Measured properties

Measurements on BeO (at 1064 nm, along c) yield a refractive index of 1.7204.
By experiment, one obtains for Zn2SiO4 a refractive index of 1.72.
Measurements on BaAl2Si3O10(H2O)4 (P-421m, at 589 nm, edingtonite, tetragonal, natural mineral, Old Kilpatrick, minor Ca, Na, K, middle principal value) yield a refractive index of 1.55.
By experiment, one obtains for CuBr (at 10600 nm) a refractive index of 2.025.
By experiment, one obtains for Zn5(CO3)2(OH)6 (C2/m, at 589 nm, hydrozincite, greatest principal value) a refractive index of 1.75.
Measurements on NaAlSi3O8 (at 589 nm, biaxial negative form, middle principal value) yield a refractive index of 1.528.
Measurements on Cd(ClO4)2(H2O)6 (at 589 nm, in the basal plane) yield a refractive index of 1.489.
Measurements on MnO(OH) (at 671 nm, manganite, lithium line, least principal value) yield a refractive index of 2.25.
By experiment, one obtains for FePO4(H2O)3 (at 589 nm, koninckite, greatest principal value) a refractive index of 1.656.
By experiment, one obtains for SiO2 (amorphous, at 660 nm, fused silica) a refractive index of 1.455.
Measurements on CdSe yield a refractive index of 2.49.
By experiment, one obtains for Mg3(PO4)2(H2O)8 (at 589 nm, bobierrite, biaxial crystal) a refractive index of 1.513.
Measurements on Fe3(PO4)2(OH)2 (at 589 nm, barbosalite, mean index, natural mineral, minor Mn) yield a refractive index of 1.81.
By experiment, one obtains for MnSn(BO3)2 (at 589 nm, tusionite) a refractive index of 1.854.
By experiment, one obtains for PbO (litharge, average index) a refractive index of 2.61.
Measurements on NH4H2PO4 (at 213.856 nm, in the basal plane) yield a refractive index of 1.626.
Measurements on Fe0.55Cu0.45SO4(H2O)5 (P-1, at 589 nm, siderotil, greatest principal value) yield a refractive index of 1.535.
By experiment, one obtains for Pu(NO3)4(H2O)5 (at 589 nm, greatest principal value) a refractive index of 1.667.
By experiment, one obtains for NH4H2PO4 (at 404.7 nm, tetragonal, along c, 298 K) a refractive index of 1.4915.
By experiment, one obtains for CaPb3Al2Si10O27(H2O)3 (P-31c, at 589 nm, wickenburgite, along c) a refractive index of 1.648.
By experiment, one obtains for CoSeO3(H2O)2 (P21/c, at 589 nm, cobaltomenite, middle principal value) a refractive index of 1.728.
By experiment, one obtains for LiCaAlF6 (trigonal, average index) a refractive index of 1.39.
Measurements on InP (F-43m, sphalerite) yield a refractive index of 3.
By experiment, one obtains for LiNbO3 (at 529.1 nm, trigonal, along c) a refractive index of 2.2325.
By experiment, one obtains for InP (at the band-gap energy) a refractive index of 3.41.
Measurements on NH4H2AsO4 (I-42d, at 486 nm, tetragonal, in the basal plane) yield a refractive index of 1.5859.
By experiment, one obtains for SiO2 (amorphous, film, electron-beam-assisted CVD, 250 °C substrate) a refractive index of 1.467.
Measurements on PbAl3(PO4)2(OH)5(H2O) (R-3m, at 589 nm, plumbogummite, in the basal plane) yield a refractive index of 1.653.
By experiment, one obtains for V2O5 (film, sol-gel coating) a refractive index of 2.
By experiment, one obtains for SiO2 (quartz, average index, natural silica filler) a refractive index of 1.54.
By experiment, one obtains for Na2Si2O5 (at 589 nm, orthorhombic, higher of two listed indices) a refractive index of 1.51.
By experiment, one obtains for RbAlSiO4 (at 589 nm, isometric) a refractive index of 1.531.